Laboratory data

Q: What density has been measured for TaN?
A: 14 g/cm³.

Task: give the experimental result for Ti.
Answer: density 4.5 g/cm³

Q: What density has been measured for CeO2 (Fm-3m, fluorite, X-ray density, 299 K)?
A: 7.2 g/cm³.

Q: What density has been measured for B2O3 (amorphous, glass)?
A: 1.8 g/cm³.

Task: give the experimental result for CdSe (zincblende, 300 K).
Answer: density 5.7 g/cm³

Task: give the experimental result for Fe5.25Ni3.75S8 (Fm-3m, pentlandite, 298 K).
Answer: density 4.8 g/cm³

Task: give the experimental result for BN (F-43m, zincblende, theoretical (X-ray) density).
Answer: density 3.5 g/cm³

Task: give the experimental result for Ti (hcp, 293 K).
Answer: density 4.5 g/cm³

Q: What density has been measured for Zn2SiO4 (R-3, willemite)?
A: 4.2 g/cm³.

Q: What density has been measured for NaBePO4 (P21/c, beryllonite, given as specific gravity)?
A: 2.8 g/cm³.

Task: give the experimental result for Fe (specific gravity 60/60 F, 289 K).
Answer: density 7.9 g/cm³

Task: give the experimental result for KCu3(SO4)2OCl (Pna21, kamchatkite, calculated from X-ray cell).
Answer: density 3.6 g/cm³